Q: What standard entropy has been measured for HgS (α, trigonal)?
A: 82 J/(mol K).

Q: What standard entropy has been measured for AgCNO (cyanate)?
A: 121.39 J/(mol K).

Q: What standard entropy has been measured for BeSO4 (tetragonal, 298 K)?
A: 77.9 J/(mol K).

Q: What standard entropy has been measured for PbSO4 (anglesite, 298 K)?
A: 147.2 J/(mol K).

Task: give the experimental result for UN1.59 (α, 298 K).
Answer: standard entropy 65.02 J/(mol K)

Task: give the experimental result for (NH4)3Al5(PO4)8H6(H2O)18 (ammonium taranakite, 298 K).
Answer: standard entropy 1347.5 J/(mol K)

Task: give the experimental result for TiC (cubic, 298 K).
Answer: standard entropy 24.7 J/(mol K)

Task: give the experimental result for Hg2Br2 (tetragonal).
Answer: standard entropy 218 J/(mol K)